Values from experiment

Measurements on AgCl (Fm-3m, NaCl type, 298 K) yield a formation enthalpy of -127 kJ/mol.
Measurements on Nd(OH)3 yield a formation enthalpy of -1400 kJ/mol.